Reported measurements

## Al (Fm-3m, fcc, along [111])
Experimental results
Young's modulus: 75.8 GPa

## SiO2 (amorphous, fused silica, fiber, tensile modulus)
Experimental results
Young's modulus: 69 GPa

## Ag (minimum over directions, along [100])
Experimental results
Young's modulus: 42.17 GPa

## Al0.965Li0.035 (polycrystal, solid solution with short-range order, quenched from 811 K and aged at 473 K)
Experimental results
Young's modulus: 73 GPa

## W (along [111])
Experimental results
Young's modulus: 389 GPa

## AlN (ceramic, >99.6% purity)
Experimental results
Young's modulus: 310 GPa

## AlN (ceramic, hot-pressed, fully dense, 298 K)
Experimental results
Young's modulus: 315 GPa

## Zr (commercially pure)
Experimental results
Young's modulus: 94 GPa

## Ti0.7673Nb0.2129Sn0.0198 (Im-3m, polycrystal, β (bcc), composition converted from wt%)
Experimental results
Young's modulus: 55 GPa

## NiAl (Pm-3m, polycrystal, B2, stoichiometric, 298 K)
Experimental results
Young's modulus: 188 GPa

## Dy (P63/mmc, A3 (hcp))
Experimental results
Young's modulus: 63.06 GPa

## TiB2 (fibre, along its axis)
Experimental results
Young's modulus: 510 GPa

## (ZrO2)0.8(Y2O3)0.2 (cubic, static modulus, before annealing, 293 K)
Experimental results
Young's modulus: 187 GPa

## Ir
Experimental results
Young's modulus: 517 GPa

## Si3N4 (ceramic, bearing-grade ceramic)
Experimental results
Young's modulus: 314 GPa

## Si3N4 (nominal value, 300 K)
Experimental results
Young's modulus: 250 GPa

## AlN (ceramic)
Experimental results
Young's modulus: 333 GPa

## CaCO3 (R-3c, calcite, isotropic average)
Experimental results
Young's modulus: 83 GPa

## Cu (298 K)
Experimental results
Young's modulus: 127.7 GPa

## Al (bulk value)
Experimental results
Young's modulus: 69 GPa

## CO2 (solid, 80 K)
Experimental results
Young's modulus: 13.12 GPa

## SiC (ceramic, β, hot-pressed, 99.8% dense)
Experimental results
Young's modulus: 459 GPa

## ZrBe13 (293 K)
Experimental results
Young's modulus: 289 GPa

## Pt (298 K)
Experimental results
Young's modulus: 160.83 GPa